According to lab measurements, Si (intrinsic doping, inert ambient, for As, 1223 to 1423 K) has a diffusion prefactor D0 of 35 cm²/s. According to lab measurements, GaAs (F-43m, zincblende, excess arsenic pressure, for Mn) has a diffusion prefactor D0 of 0.65 cm²/s. According to lab measurements, Bi2Te3 (C33, for Ag, along c, 543 to 813 K) has a diffusion prefactor D0 of 0.0051 cm²/s. In the laboratory, Ag0.9745Sn0.0255 (for Ag, 973 to 1123 K) shows a diffusion prefactor D0 of 0.2 cm²/s.